Measured properties

By experiment, one obtains for SiC (4H, donor, cubic site, n-type 1.5e17 cm-3, for N) a defect level below the conduction band of 100 meV. Measurements on SiC (P63mc, 6H, donor, cubic sites (k1, k2 unresolved), N at these sites 1.3e17 cm-3, for N) yield a defect level below the conduction band of 120 meV. Measurements on CdTe (donor, Cd site, tentative assignment, extrapolated from excited-state series, for Al) yield a defect level below the conduction band of 14.05 meV. Measurements on SiC (P63mc, 6H, donor, cubic carbon site, for N) yield a defect level below the conduction band of 142.4 meV. Measurements on Ge (neutral donor, ionisation threshold, for Sb) yield a defect level below the conduction band of 9.9 meV. By experiment, one obtains for Si (double donor, neutral centre (0/+), isolated, ground state 1s(A1), for Se) a defect level below the conduction band of 306.7 meV. By experiment, one obtains for SiC (cubic, donor, C site, for N) a defect level below the conduction band of 53.6 meV. By experiment, one obtains for CuInS2 (donor, In-rich, for In interstitial) a defect level below the conduction band of 72 meV.